Sb2Os is known to have an energy gap of 0.2 eV.

La2IOs2 is a metallic conductor, and has no energy gap.